Experimental results

Task: give the experimental result for SiO2 (at 500 nm, α-quartz, along c, 298 K).
Answer: refractive index 1.558

Task: give the experimental result for BaTe (at 589 nm, cubic, 298 K).
Answer: refractive index 2.44